HoNiGe (Pnma, TiNiSi type) was studied experimentally, and its Curie-Weiss temperature equals -2.6 K. As measured, Pd2MnIn (Fm-3m, cubic) is found to have a Curie-Weiss temperature of -50 K. MnAl0.9Fe0.1F5 was studied experimentally, and its Curie-Weiss temperature equals -20 K. CaFe3Si2O8(OH) (ilvaite) was studied experimentally, and its Curie-Weiss temperature equals -300 K. As measured, Ni0.40Co0.60As3 (Im-3, skutterudite) is found to have a Curie-Weiss temperature of -1200 K. As measured, Tb2Ti2O7 (pyrochlore) is found to have a Curie-Weiss temperature of -14 K. As measured, Sr0.33Ca0.67LaMnTiO6 (distorted perovskite) is found to have a Curie-Weiss temperature of 100 K. Ho2Co3Si5 was studied experimentally, and its Curie-Weiss temperature equals -5.8 K. USnPd (P63/mmc, CaIn2 type) was studied experimentally, and its Curie-Weiss temperature equals -10 K. As measured, NdNi2As2 is found to have a Curie-Weiss temperature of -8 K. As measured, CeCuSn (P63/mmc, CaIn2 type, fit between 40 and 300 K) is found to have a Curie-Weiss temperature of 5 K. As measured, RbReF6 is found to have a Curie-Weiss temperature of -50 K. As measured, NdPdSb (P63/mmc, CaIn2 type) is found to have a Curie-Weiss temperature of 7 K. HCrO2 (powder, 66 to 530 K) was studied experimentally, and its Curie-Weiss temperature equals -276 K. CoAl2O4 (spinel) was studied experimentally, and its Curie-Weiss temperature equals -89 K. As measured, Rh1.2Co0.8MnSn (Fm-3m, L2_1 Heusler) is found to have a Curie-Weiss temperature of 691 K. As measured, CsMg0.92Mn0.08Br3 (Curie-Weiss fit 77-297 K) is found to have a Curie-Weiss temperature of -17 K. As measured, V5O9 (fit above the metal-insulator transition) is found to have a Curie-Weiss temperature of -18 K. NaDyMnWO6 (P21) was studied experimentally, and its Curie-Weiss temperature equals -19 K. K2MnF5(H2O) (Curie-Weiss fit, high-temperature region) was studied experimentally, and its Curie-Weiss temperature equals -295 K. Ce0.9Co4Sb10.2Sn1.8 (Im-3, filled skutterudite) was studied experimentally, and its Curie-Weiss temperature equals -4.3 K. TbFeSi (P4/nmm, PbFCl type) was studied experimentally, and its Curie-Weiss temperature equals 110 K. As measured, NaCrO2 (printed as magnitude, antiferromagnetic coupling) is found to have a Curie-Weiss temperature of -290 K. As measured, PrB4 (P4/mbm, UB4 type, grown from Al flux) is found to have a Curie-Weiss temperature of 27 K.